Reported measurements

## Fe (elastic)
Measured results
Debye temperature: 468 K

## Y (calorimetric)
Measured results
Debye temperature: 268 K